{"formula": "Nb", "source": "measured", "heat of fusion [kJ/mol]": 31}
{"formula": "Ho (cubic)", "source": "measured", "heat of fusion [kJ/mol]": 12.18}
{"formula": "Ag", "source": "measured", "heat of fusion [kJ/mol]": 11.65}
{"formula": "In2Se3", "source": "measured", "heat of fusion [kJ/mol]": 64}
{"formula": "Cs2S2O7", "source": "measured", "heat of fusion [kJ/mol]": 19.5}
{"formula": "KNO3", "source": "measured", "heat of fusion [kJ/mol]": 9.8}
{"formula": "TaCl5", "source": "measured", "heat of fusion [kJ/mol]": 35}
{"formula": "H2O (ice)", "source": "measured", "heat of fusion [kJ/mol]": 5.982}
{"formula": "Ni", "source": "measured", "heat of fusion [kJ/mol]": 17.9}
{"formula": "Fe2SiO4 (Pnma, fayalite)", "source": "measured", "heat of fusion [kJ/mol]": 92}
{"formula": "Hg (solid)", "source": "measured", "heat of fusion [kJ/mol]": 2.31}
{"formula": "Cr", "source": "measured", "heat of fusion [kJ/mol]": 20.92}
{"formula": "U", "source": "measured", "heat of fusion [kJ/mol]": 8.72}
{"formula": "Mo", "source": "measured", "heat of fusion [kJ/mol]": 36.5}
{"formula": "MnF2", "source": "measured", "heat of fusion [kJ/mol]": 30}
{"formula": "RbF", "source": "measured", "heat of fusion [kJ/mol]": 22.98}